Measured properties

| compound | diffusion prefactor D0 [cm²/s], experimental |
|---|---|
| Y2O3 (for O, 1323 to 1513 K) | 6.1e-06 |
| Au (lattice self-diffusion, for Au) | 0.04 |
| Th (alpha, for N, 1173 to 1763 K) | 0.0021 |
| Ti0.9Fe0.1 (β, chemical interdiffusion, for Fe, 973 to 1573 K) | 0.77 |
| W (for Cr, 1909 to 2658 K) | 0.85 |
| Ge (Fd-3m, diamond cubic, for Ge) | 25 |
| Ge (for Ge, 816 to 963 K) | 12 |
| Fe (for Cr) | 8.5 |